Laboratory data

CaCl2 by measurement -> cohesive energy 4.2 eV per atom
Ac (Fm-3m, fcc) by measurement -> cohesive energy 4.2 eV per atom